Measurements on Si (+/0 transition, Pb centre at Si/SiO2 interface, for Si dangling bond) yield a defect level above the valence band of 0.26 eV.
By experiment, one obtains for Si (deep acceptor, for In) a defect level above the valence band of 0.16 eV.
Measurements on Si (labelled D (electron trap), implanted impurity, for Mo) yield a defect level above the valence band of 0.33 eV.
By experiment, one obtains for Si (deep donor, for Cu) a defect level above the valence band of 0.24 eV.
By experiment, one obtains for Si (metastable defect with two configurations, for substitutional boron-vacancy pair) a defect level above the valence band of 0.31 eV.
By experiment, one obtains for GaN (deep acceptor, approximate, Fermi level pinning position, for C) a defect level above the valence band of 0.9 eV.
By experiment, one obtains for Si (single acceptor, tentatively assigned to VFeV configuration, for divacancy-iron complex) a defect level above the valence band of 0.34 eV.
By experiment, one obtains for Ge (shallow state of dislocations, for dislocation) a defect level above the valence band of 0.1 eV.
Measurements on GaAs (deep acceptor, for Cu) yield a defect level above the valence band of 0.41 eV.
Measurements on Ge (donor, p-type, for Au, 4 to 300 K) yield a defect level above the valence band of 0.041 eV.
By experiment, one obtains for GaAs (double acceptor, first ionization, for Cu) a defect level above the valence band of 0.15 eV.
By experiment, one obtains for Si (donor, interstitial Cr, substitutional B, for Cr-B pair) a defect level above the valence band of 0.28 eV.